Experimental results

CoSb (hexagonal) | experimental | density 8.72 g/cm³
Sb2O3 (β) | experimental | density 5.76 g/cm³